Reported measurements

compound	ferroelectric Curie temperature (measured) [°C]
(NH4)2BeF4 (polycrystal)	-96
PbTiO3 (perovskite, cubic to tetragonal on cooling)	490
Na0.25K0.25Bi0.5TiO3 (ceramic)	320
Sr0.9Ba0.1Bi2Ta2O9	200